Experimental results

composition, source, unit cell
"Fe0.7Al1.3GeO5 (powder, kyanite, 298 K)", experimental, "a = 7.32 Å, b = 8.14 Å, c = 5.76 Å"
"Ca5Si6O16(OH)2 (9 Å tobermorite (riversideite), MDO2, monoclinic, c-unique monoclinic cell, gamma 123.5 deg)", experimental, "a = 6.7 Å, b = 7.32 Å, c = 18.7 Å"
"RhBi (P63/mmc, NiAs type, 293 K)", experimental, "a = 4.089 Å, c = 5.664 Å"
"Fe3Sn (P63/mmc, D0_19, oxygen-stabilised phase)", experimental, "a = 5.44 Å, c = 4.36 Å"
"ZnI2 (R-3m, CdCl2 type)", experimental, a = 4.25 Å
"Nb2O5 (δ, hexagonal)", experimental, "a = 3.607 Å, c = 3.925 Å"
"Y0.45Ca0.55MnO3 (powder, orthorhombic perovskite)", experimental, "a = 5.439 Å, b = 7.447 Å, c = 5.312 Å"
Sn (cubic (FCC lattice)), experimental, a = 6.491 Å
"Ni0.25Zn0.75Al2O4 (Fd-3m, spinel)", experimental, a = 8.083 Å
"DyAu2In (Im-3m, alpha-Fe type)", experimental, a = 3.449 Å
"CsHgCl3 (perovskite, pseudocubic one-formula cell)", experimental, a = 5.44 Å
"CaTl (Pm-3m, CsCl type)", experimental, a = 3.86 Å
LaErPbSi2S8 (trigonal), experimental, "a = 8.936 Å, c = 26.395 Å"
"Ca2.5Mg2V3O12 (Ia-3d, garnet, melt composition, average along fiber)", experimental, a = 12.469 Å
"V (Im-3m, bcc (A2), 293 K)", experimental, a = 3.025 Å
"PbZrO3 (orthorhombic perovskite, Pbam)", experimental, "a = 5.882 Å, b = 11.781 Å, c = 8.229 Å"